composition, source, linear thermal expansion coefficient [10⁻⁶/K]
"Al2TiO5 (ceramic, microcracked polycrystal)", lab-measured, 0.7
"Co (polycrystal, powder-rolled high-purity strip, 293 to 773 K)", lab-measured, 14
"Al0.8Ga0.2PO4 (F-43m, powder, high-cristobalite, above the low-high cristobalite transition)", lab-measured, 4.1
W (873 K), lab-measured, 4.4
"Be (I-70 grade, 298 K)", lab-measured, 11
"SiO2 (amorphous, vitreous silica, approximate value)", lab-measured, 0.55
"U (beta, tetragonal high-temperature phase, along c)", lab-measured, 5
SrZrO3 (mean value), lab-measured, 11
B4C, lab-measured, 5.3
"Y2O3 (slope of smoothed expansion data, 300 K)", lab-measured, 6.6
"Mg2SiO4 (ceramic, forsterite, 800 K)", lab-measured, 12
Be, lab-measured, 12
"Al (Fm-3m, fcc (A1), 273 to 373 K)", lab-measured, 24
"Si3N4 (α, mean value)", lab-measured, 3
"TiN (film, 473 to 673 K)", lab-measured, 8.3
"VO2 (M1, along b, 298 to 334 K)", lab-measured, 1.2
Cu (373 K), lab-measured, 17
Ni (273 K), lab-measured, 12
"ZnO (in the basal plane, 300 K)", lab-measured, 4.5
"Ti3SiC2 (312 MAX phase, along a)", lab-measured, 8.6
"BaAl2Si2O8 (ceramic, celsian)", lab-measured, 2.3
CsAl(SO4)2(H2O)12 (293 K), lab-measured, 27
ZrSi2 (rhombic), lab-measured, 8.6
"BaSmCo1.6Fe0.4O6 (double perovskite, oxygen-deficient (O6-delta), low-temperature range, 303 to 673 K)", lab-measured, 19
"Au (film, electroless deposit)", lab-measured, 14
"CrN (9.9% porosity, 1123 to 1313 K)", lab-measured, 7.5
"Ta (film, sputtered resistor film)", lab-measured, 6.6
GaP (850 K), lab-measured, 6
Pt (373 K), lab-measured, 9.2
"Fe (Im-3m, bcc, 298 K)", lab-measured, 12
"NH4Br (solid, 394.7 K)", lab-measured, 97
"Si (cubic, 298 K)", lab-measured, 2.4